Reported measurements

Task: give the experimental result for SiO2 (amorphous, fused silica, silica optical fiber).
Answer: Young's modulus 76 GPa

Task: give the experimental result for TlCl (Pm-3m).
Answer: Young's modulus 24 GPa

Q: What Young's modulus has been measured for Th (Fm-3m, fcc, 298 K)?
A: 77.2 GPa.

Task: give the experimental result for Cd (P63/mmc, hcp, approximate, 300 K).
Answer: Young's modulus 65 GPa